Q: What magnetic order has been measured for Gd0.14Cu0.86 (amorphous, film)?
A: ferromagnetic.

Task: give the experimental result for TmNi2B2C (body-centred tetragonal).
Answer: magnetic order antiferromagnetic